composition & method & unit cell \\
\hline
BaNH (I4/mmm, deuterated (BaND)) & experiment & a = 4.062 Å, c = 6.072 Å \\
ThGa2 (I41/amd, ThSi2 type) & experiment & a = 4.243 Å, c = 14.69 Å \\
Mn75Ga25 (I4/mmm, film, D0_22, epitaxial on Pt-buffered MgO(001), along a) & experiment & a = 3.91 Å \\
Na2B4O7(H2O)10 (borax) & experiment & a = 12.197 Å, b = 10.674 Å \\
CdBr2 (hexagonal) & experiment & a = 3.95 Å, c = 18.67 Å \\
Mg23Al30 (ε, hexagonal cell of rhombohedral crystal) & experiment & a = 12.825 Å, c = 21.748 Å \\
Al2MgC2 (P-3m1) & experiment & c = 5.807 Å \\
Mg3Si2O5(OH)4 (P31m, lizardite, natural serpentinite sample) & experiment & a = 5.335 Å \\
ScPO4 (I41/amd, ZrSiO4 type) & experiment & a = 6.578 Å, c = 5.79 Å \\
NpCr2Ge2 (I4/mmm, ThCr2Si2 type) & experiment & a = 3.909 Å \\
ZrGeTe (tetragonal) & experiment & a = 3.83 Å \\
NdPO4 (CePO4 type (hexagonal)) & experiment & a = 6.99 Å, c = 6.35 Å \\